{"formula": "RbI (polycrystal, 298 K)", "source": "measured", "Young's modulus [GPa]": 13}
{"formula": "Ni2CoFeV0.5Mo0.2 (polycrystal, 1073 K)", "source": "measured", "Young's modulus [GPa]": 109.2}
{"formula": "Al (fcc, derived from single-crystal elastic constants, along [100])", "source": "measured", "Young's modulus [GPa]": 63.7}
{"formula": "Mg", "source": "measured", "Young's modulus [GPa]": 44.7}
{"formula": "Nb (polycrystal, VRH average of measured single-crystal constants)", "source": "measured", "Young's modulus [GPa]": 104.5}
{"formula": "H2O (ice, typical value)", "source": "measured", "Young's modulus [GPa]": 9.1}
{"formula": "La (α, dhcp)", "source": "measured", "Young's modulus [GPa]": 36.6}
{"formula": "Au", "source": "measured", "Young's modulus [GPa]": 79}
{"formula": "Si3N4", "source": "measured", "Young's modulus [GPa]": 378}
{"formula": "Cu0.71Zn0.29 (70/30 brass, 293 K)", "source": "measured", "Young's modulus [GPa]": 110}
{"formula": "Sb", "source": "measured", "Young's modulus [GPa]": 78.5}
{"formula": "C (Fd-3m, diamond, along [111])", "source": "measured", "Young's modulus [GPa]": 1208}
{"formula": "C (amorphous, film, amorphous carbon (a-C), sputtered a-C coating, -150 V bias, sp3 fraction dependent)", "source": "measured", "Young's modulus [GPa]": 342.6}
{"formula": "Er (derived from other measured elastic data)", "source": "measured", "Young's modulus [GPa]": 73.3}
{"formula": "Al (fibre or wire, along its axis)", "source": "measured", "Young's modulus [GPa]": 73.1}
{"formula": "CoO (polycrystal, cubic, polycrystal average from single-crystal data, 293 K)", "source": "measured", "Young's modulus [GPa]": 186}
{"formula": "ZnS (P63mc, wurtzite, in the basal plane)", "source": "measured", "Young's modulus [GPa]": 90}
{"formula": "Cu (whisker, along [100])", "source": "measured", "Young's modulus [GPa]": 60}
{"formula": "Ti2AlN (polycrystal, field-assisted sintered for 0.5 h, initial Al ratio 1.02, 298 K)", "source": "measured", "Young's modulus [GPa]": 254}
{"formula": "Er (P63/mmc, hcp)", "source": "measured", "Young's modulus [GPa]": 74.8}
{"formula": "Ta (298 K)", "source": "measured", "Young's modulus [GPa]": 181.1}
{"formula": "Al2O3 (ceramic, typical value, without microcracks)", "source": "measured", "Young's modulus [GPa]": 380}
{"formula": "Cr0.50Al0.50N (film, arc ion plated coating, Poisson's ratio 0.25 assumed)", "source": "measured", "Young's modulus [GPa]": 372}
{"formula": "Y3Al5O12 (garnet, laser rod material)", "source": "measured", "Young's modulus [GPa]": 317}
{"formula": "KPb2Cl5 (monoclinic, along [001])", "source": "measured", "Young's modulus [GPa]": 27}
{"formula": "AlCrNbSiTiVN6 (Fm-3m, film, NaCl type fcc, deposited at -100 V bias)", "source": "measured", "Young's modulus [GPa]": 350}
{"formula": "Ni40Cu6Ti16Zr28Al10 (amorphous)", "source": "measured", "Young's modulus [GPa]": 111}
{"formula": "Zr0.97Y0.06O2.03 (ceramic, tetragonal, static modulus, Y-TZP with 3 mol% Y2O3, first material, 298 K)", "source": "measured", "Young's modulus [GPa]": 204}
{"formula": "Pu (monoclinic, 298 K)", "source": "measured", "Young's modulus [GPa]": 94}
{"formula": "C (monolayer, graphene, approximate value, in the basal plane)", "source": "measured", "Young's modulus [GPa]": 1100}
{"formula": "WSi2 (I4/mmm, MoSi2-type, C11b)", "source": "measured", "Young's modulus [GPa]": 430}
{"formula": "Mo (Im-3m, bcc, 773 K)", "source": "measured", "Young's modulus [GPa]": 283}